Reported measurements

composition, source, electron mobility [cm²/(V s)]
"InSb (2.5e+13 carriers per cm³, I, n-type, high-purity zone-refined, 77 K)", measured, 400000
"Al0.81Ga0.19N (film, 1.5e+19 carriers per cm³, n-type, Si-doped)", measured, 16.5
GaAs (300 K), measured, 9300
"GaAs (n-type, doping 1e17 per cm3)", measured, 4300
"GaN (P63mc, film, wurtzite, NH3-MBE epilayer on sapphire)", measured, 560
"GaN (film, 4 um drift layer grown on Si substrate, 298 K)", measured, 720
"Mg3.2Sb1.5Bi0.49Te0.01 (polycrystal, n-type, nominal composition with excess Mg, approximate value, Hall, 298 K)", measured, 20
"CdSnAs1.6P0.4 (1.2e+18 carriers per cm³, 300 K)", measured, 5000
"Al0.22Ga0.78As (film, 1.4e+15 carriers per cm³, MBE, Si-doped, grown at 750 C, V/III 1.1, Hall, 298 K)", measured, 3870
"GaAs (film, homoepitaxial film, organometallic process)", measured, 6900
"ZnS (P63mc, wurtzite, along c, drift)", measured, 165
"Ga0.11In0.89As (3.6e+16 carriers per cm³, 77 K)", measured, 29400
MgO (1873 K), measured, 24
Cd0.9Zn0.1Te (300 K), measured, 1000
"GaAs (doping 1e14 to 1e15 cm-3, 300 K)", measured, 9200
Ge (maximum mobility), measured, 3950